Experimental results

In the laboratory, C (Fd-3m, diamond) shows a cohesive energy of 7.4 eV per atom.
According to lab measurements, Cr (bcc, sublimation enthalpy, 298 K) has a cohesive energy of 4.04 eV per atom.
According to lab measurements, Ru (P63/mmc, hcp, 0 K) has a cohesive energy of 6.615 eV per atom.
In the laboratory, Ga2Se3 shows a cohesive energy of 3.37 eV per atom.
In the laboratory, Lu (0 K) shows a cohesive energy of 4.4 eV per atom.
In the laboratory, KCl (Fm-3m, rock salt) shows a cohesive energy of 3.24 eV per atom.
According to lab measurements, Rb (Im-3m, bcc, enthalpy of sublimation) has a cohesive energy of 0.89 eV per atom.
According to lab measurements, LiBr (Fm-3m, rock salt) has a cohesive energy of 3.1 eV per atom.
According to lab measurements, CuI has a cohesive energy of 2.66 eV per atom.
According to lab measurements, W (heat of sublimation at 25 C, 298 K) has a cohesive energy of 8.8 eV per atom.
In the laboratory, Zr (heat of sublimation at 298 K, 298 K) shows a cohesive energy of 6.34 eV per atom.
In the laboratory, TaC (Fm-3m, NaCl-type) shows a cohesive energy of 8.485 eV per atom.